Measured properties

Mg by measurement -> Young's modulus 44.6 GPa
Cu (polycrystal, 298 K) by measurement -> Young's modulus 127.3 GPa
Bi (293 K) by measurement -> Young's modulus 31.9 GPa
Nb3Sn (Pm-3n, polycrystal, A15, doped with 0.6 at.% Ti, 300 K) by measurement -> Young's modulus 132 GPa
Pd (polycrystal, drawn) by measurement -> Young's modulus 115.32 GPa
CaLa2S4 (I-43d, ceramic, cubic Th3P4 type) by measurement -> Young's modulus 96 GPa
SiC (ceramic, density 3.08 g/cm3) by measurement -> Young's modulus 466 GPa
NaCl (Fm-3m, polycrystal, NaCl structure, Voigt-Reuss-Hill average of single-crystal constants, 298 K) by measurement -> Young's modulus 36.77 GPa
Si3N4 (ceramic, β, 100% β phase, ceramic with sintering aid) by measurement -> Young's modulus 312 GPa
SiO2 (along c) by measurement -> Young's modulus 97.22 GPa
H2O (ice, 269 K) by measurement -> Young's modulus 9.6 GPa
MgAl2O4 (ceramic, extrapolated to zero porosity) by measurement -> Young's modulus 276 GPa
MgO (derived from single-crystal elastic compliances, along [100]) by measurement -> Young's modulus 249.4 GPa
Fe (annealed) by measurement -> Young's modulus 207 GPa
LaSi3N5 (ceramic) by measurement -> Young's modulus 246 GPa
Al2O3 (ceramic, 99.9% purity) by measurement -> Young's modulus 390 GPa
MgAl2O4 (ceramic, spinel, 673 K) by measurement -> Young's modulus 238 GPa
InP (F-43m, zincblende, derived from measured elastic constants, along [001], 300 K) by measurement -> Young's modulus 61.06 GPa
Al (99.45% pure, annealed) by measurement -> Young's modulus 69 GPa
Y3Al5O12 (laser rod material) by measurement -> Young's modulus 317 GPa
ThO2 (zero porosity, derived from single-crystal data) by measurement -> Young's modulus 249.1 GPa
Ti (α, along c) by measurement -> Young's modulus 145 GPa
Ca10(PO4)6(OH)2 (hydroxyapatite, synthetic sample) by measurement -> Young's modulus 117 GPa
BeO (ceramic, 1273 K) by measurement -> Young's modulus 338 GPa
Ti (polycrystal, spark plasma sintered matrix) by measurement -> Young's modulus 105 GPa
BaTiO3 by measurement -> Young's modulus 120 GPa
ZnO (ceramic, extrapolated to zero porosity, 298 K) by measurement -> Young's modulus 127 GPa
Fe (commercially pure) by measurement -> Young's modulus 200 GPa
Fe (polycrystal, α, bcc) by measurement -> Young's modulus 209.7 GPa
Mo by measurement -> Young's modulus 338 GPa
Sn by measurement -> Young's modulus 54.3 GPa
Ru by measurement -> Young's modulus 430 GPa